Measured properties

Measurements on Al2O3 (ceramic, 99.98% alumina, specific gravity 3.95) yield a thermal conductivity of 37 W/(m K).
By experiment, one obtains for ZnS (F-43m, zincblende, 1000 K) a thermal conductivity of 6.5 W/(m K).
Measurements on TaC0.86 (approximate value, 293 K) yield a thermal conductivity of 13.8 W/(m K).
By experiment, one obtains for Al2O3 (smoothed by polynomial fit in temperature, 200 K) a thermal conductivity of 50.268 W/(m K).
Measurements on Al2O3 (ceramic, 99.5% Al2O3, 3.90 g/cm3, 298 K) yield a thermal conductivity of 31.4 W/(m K).
Measurements on CaSO4 (anhydrite, approximate value for rock-forming mineral) yield a thermal conductivity of 4.8 W/(m K).
Measurements on Al2O3 (ceramic, pressureless sintered) yield a thermal conductivity of 25.1 W/(m K).
By experiment, one obtains for Ge (n-type doped substrate, measured beneath a Ge:Mn film, 280 K) a thermal conductivity of 70.1 W/(m K).
By experiment, one obtains for Al (A5L conductor grade, 333.15 K) a thermal conductivity of 205 W/(m K).
Measurements on Cd (at STP) yield a thermal conductivity of 93 W/(m K).
By experiment, one obtains for KI (lattice part, at melting point, extrapolated from high-temperature data) a thermal conductivity of 0.35 W/(m K).
By experiment, one obtains for Ag2S (α, lattice part, approximate, 298 K) a thermal conductivity of 0.5 W/(m K).